CuFe2O4 (Fd-3m, spinel, K1, 293 K) | experimental | magnetic anisotropy constant -0.0065 MJ/m³
Er3Fe5O12 (Ia-3d, garnet, K1, 77 K) | experimental | magnetic anisotropy constant 0.0036 MJ/m³
NiFe2O4 (spinel, 298 K) | experimental | magnetic anisotropy constant -0.0062 MJ/m³
CoPt (L1_0, uniaxial Ku) | experimental | magnetic anisotropy constant 4.9 MJ/m³